- Si (acceptor, interstitial, for Os): defect level below the conduction band (experimental) 0.22 eV